Values from experiment

Experiments find that Ge (Fd-3m, diamond) has a spin-orbit splitting of the valence band of 0.297 eV.
Experiments find that KBr has a spin-orbit splitting of the valence band of 0.48 eV.
Experiment gives CdSe (from exciton series limits) a spin-orbit splitting of the valence band of 0.4327 eV.
Experiment gives CdTe (film, polycrystalline film) a spin-orbit splitting of the valence band of 0.88 eV.